Measured properties

Experiments find that CaO (isotropic average from elastic moduli, 900 K) has a longitudinal speed of sound of 7.799 km/s. Experiment gives TeO2 (298 K) a longitudinal speed of sound of 3.86 km/s.